Researchers measured Mo6Te6I2 (Chevrel) and found that its superconducting temperature is 2.6 K.